Reported measurements

By experiment, one obtains for PtGe2 (C35) a unit cell of a = 6.18 Å, b = 5.76 Å, c = 2.91 Å.
Measurements on KSH (Fm-3m, β (B1, rock-salt), high-temperature phase, above 440 K) yield a unit cell of a = 6.61 Å.
Measurements on Sc2Ir3.9Ni2.1B (Fm-3m, 298 K) yield a unit cell of a = 7.89 Å.
Measurements on YBa2Cu4O8 (approximate value) yield a unit cell of c = 27 Å.
Measurements on TaSe2 (P-6m2, 4Ha) yield a unit cell of a = 3.44 Å.
By experiment, one obtains for Sr(Fe0.5Re0.5)O3 (perovskite type, tetragonal) a unit cell of a = 7.86 Å, c = 7.89 Å.
By experiment, one obtains for TaAl3 (TiAl3 type (D0_22), face-centred tetragonal cell) a unit cell of a = 5.43 Å, c = 8.55 Å.
By experiment, one obtains for PtAl2 (cubic) a unit cell of a = 5.92 Å.